TlSnCl3 by measurement -> melting point 256 °C
BeO (ceramic, α, hexagonal, about 99% pure) by measurement -> melting point 2570 °C
Pd0.8431Cu0.1569 by measurement -> melting point 1420 °C
HAu(CN)4(H2O) (triclinic) by measurement -> melting point 50 °C
TiO2 (in air) by measurement -> melting point 1840 °C
Zr (commercial purity, approximate) by measurement -> melting point 1840 °C
Fe2CaO4 by measurement -> melting point 1220 °C
I2 by measurement -> melting point 113 °C
LiH3(SeO3)2 by measurement -> melting point 110 °C
Pb0.82Bi0.36S1.36 (phase II, incongruent) by measurement -> melting point 829 °C
ThO2 (approximate) by measurement -> melting point 3300 °C
WC (incongruent (peritectic, with graphite)) by measurement -> melting point 2780 °C
GaCl3 by measurement -> melting point 73 °C
TiN (δ) by measurement -> melting point 2930 °C
Be by measurement -> melting point 1280 °C
Ag4P2O7 (hexagonal) by measurement -> melting point 585 °C
Ni2Si (after solid-state transformation at 1255 C) by measurement -> melting point 1310 °C
NiMoO4 by measurement -> melting point 1280 °C
NdCl3(H2O)6 (orthorhombic) by measurement -> melting point 124 °C
Na2CO3(H2O)10 (monoclinic) by measurement -> melting point 34 °C
FeO by measurement -> melting point 1420 °C
In by measurement -> melting point 155 °C
HCl(H2O)6 (solid) by measurement -> melting point -70 °C
Pd0.6Ag0.4 by measurement -> melting point 1360 °C
Si (crystalline) by measurement -> melting point 1410 °C
POCl3 by measurement -> melting point 2 °C
MgO (cubic) by measurement -> melting point 2830 °C
HgBr2 by measurement -> melting point 238 °C
Pb by measurement -> melting point 326 °C
MgSO4(H2O)7 by measurement -> melting point 48 °C
Zr2Ge3 by measurement -> melting point 1550 °C
LaS2 by measurement -> melting point 1650 °C